{"formula": "Na2Cu(SO4)2(H2O)2 (at 589 nm, kroehnkite, single listed value)", "source": "experimental", "refractive index": 1.578}
{"formula": "(CdSO4)3(H2O)8 (at 589 nm, monoclinic, single value)", "source": "experimental", "refractive index": 1.565}
{"formula": "H0.5Al0.5(UO2)2(AsO4)2(H2O)20 (at 589 nm, arsenuranospathite I, least principal value)", "source": "experimental", "refractive index": 1.522}
{"formula": "Mn3Al2(SiO4)3 (Ia-3d, at 589 nm, garnet (spessartine), pure synthetic)", "source": "experimental", "refractive index": 1.8}
{"formula": "Mg6Cr2(OH)16CO3(H2O)4 (at 589 nm, stichtite, mean index)", "source": "experimental", "refractive index": 1.53}
{"formula": "KGaOCO3(H2O) (at 589 nm, greatest principal value)", "source": "experimental", "refractive index": 1.582}
{"formula": "ZnSeO4(H2O)6 (at 589 nm, least principal value)", "source": "experimental", "refractive index": 1.5039}
{"formula": "SiC (R3m, 15R, along c)", "source": "experimental", "refractive index": 2.687}
{"formula": "ZnSe (at 12000 nm)", "source": "experimental", "refractive index": 2.394}
{"formula": "CaMg(SiO3)2 (at 589 nm, diopside, single value for anisotropic crystal)", "source": "experimental", "refractive index": 1.67}
{"formula": "HgS (at 762 nm, cinnabar, in the basal plane)", "source": "experimental", "refractive index": 2.756}
{"formula": "Mg4(CO3)3(OH)2(H2O)3 (at 589 nm, hydromagnesite, greatest principal value)", "source": "experimental", "refractive index": 1.54}
{"formula": "BaTi0.96Fe0.04O3 (film, at 532 nm)", "source": "experimental", "refractive index": 2.17}
{"formula": "Cu3(OH)2(CO3)2 (P21/c, at 589 nm, azurite, middle principal value)", "source": "experimental", "refractive index": 1.754}
{"formula": "Mn3(AsO4)(OH)4 (at 589 nm, flinkite, least principal value)", "source": "experimental", "refractive index": 1.783}
{"formula": "MgAl2O4 (Fd-3m, at 589 nm, spinel)", "source": "experimental", "refractive index": 1.72}